{"formula": "Al5SiO9.5 (mullite, 298 K)", "source": "experimental", "elastic constant C55 [GPa]": 78.1}
{"formula": "Fe2SiO4 (fayalite, 500 K)", "source": "experimental", "elastic constant C55 [GPa]": 45.52}
{"formula": "Na0.91Ca0.09Al1.09Si2.91O8 (plagioclase, twinned natural crystal, treated as monoclinic)", "source": "experimental", "elastic constant C55 [GPa]": 30.3}
{"formula": "Ga", "source": "experimental", "elastic constant C55 [GPa]": 41.55}
{"formula": "Ba2NaNb5O15 (orthorhombic, constant electric field)", "source": "experimental", "elastic constant C55 [GPa]": 66}
{"formula": "SrSO4 (celestine, 293 K)", "source": "experimental", "elastic constant C55 [GPa]": 27.9}
{"formula": "Mn2SiO4 (olivine, 298 K)", "source": "experimental", "elastic constant C55 [GPa]": 55.6}
{"formula": "CaMgSi2O6 (diopside)", "source": "experimental", "elastic constant C55 [GPa]": 67}
{"formula": "Co (hexagonal, 298 K)", "source": "experimental", "elastic constant C55 [GPa]": 75.5}
{"formula": "CaSO4(H2O)2", "source": "experimental", "elastic constant C55 [GPa]": 26.4}
{"formula": "Mg1.8Fe0.2SiO4 (olivine, 300 K)", "source": "experimental", "elastic constant C55 [GPa]": 77.6}
{"formula": "CaSO4(H2O)2 (gypsum, 298 K)", "source": "experimental", "elastic constant C55 [GPa]": 32.4}
{"formula": "Y (hexagonal, 300 K)", "source": "experimental", "elastic constant C55 [GPa]": 24.31}
{"formula": "Mg1.834Fe0.166SiO4 (olivine)", "source": "experimental", "elastic constant C55 [GPa]": 81}
{"formula": "Zn4Si2O7(OH)2(H2O) (hemimorphite, 298 K)", "source": "experimental", "elastic constant C55 [GPa]": 39.1}
{"formula": "Mg (hexagonal, 298 K)", "source": "experimental", "elastic constant C55 [GPa]": 16.35}